How wide is the bandgap in CsBiGeS4? It's approximately 2.28 eV. SrY2S4 (E_g = 3.1 eV) is a wide-gap material.